{"formula": "WSi2 (I4/mmm, tetragonal, load 0.5 N)", "source": "measured", "microindentation hardness [GPa]": 12}
{"formula": "ZrC", "source": "measured", "microindentation hardness [GPa]": 26}
{"formula": "ZnTe", "source": "measured", "microindentation hardness [GPa]": 0.9}
{"formula": "Hf6O (annealed at 1073 K)", "source": "measured", "microindentation hardness [GPa]": 5.4}
{"formula": "SiO2", "source": "measured", "microindentation hardness [GPa]": 12}
{"formula": "SrB6 (load 0.3 N, 298 K)", "source": "measured", "microindentation hardness [GPa]": 29}
{"formula": "NbC (1503 K)", "source": "measured", "microindentation hardness [GPa]": 0.75}
{"formula": "CuGaSe2", "source": "measured", "microindentation hardness [GPa]": 4.3}
{"formula": "Al2O3 (film, plastic universal hardness Hupl, 4.6 um coating)", "source": "measured", "microindentation hardness [GPa]": 10}